Os (P63/mmc, hcp, from unit cell) | measured | density 22.57 g/cm³
Nb3Si (Ni3P type) | measured | density 7.3 g/cm³
GdFeO3 (Pnma, X-ray density) | measured | density 7.531 g/cm³
H2SeO4(H2O) | measured | density 2.63 g/cm³
MgO (ceramic, listed as bulk density) | measured | density 3.58 g/cm³
TlErTe2 (monoclinic) | measured | density 7.65 g/cm³
PH4I (tetragonal) | measured | density 2.86 g/cm³
Ca6Fe2(SO4)2.5(B(OH)4)(OH)12(H2O)25 (sturmanite) | measured | density 1.85 g/cm³
CuFeO2 (R-3m, delafossite, calculated from cell of artificial material) | measured | density 5.52 g/cm³
U2N3 | measured | density 11.3 g/cm³
SiC (pore-free) | measured | density 3.21 g/cm³
Cu3AsS4 (Pnn2, enargite, 299 K) | measured | density 4.463 g/cm³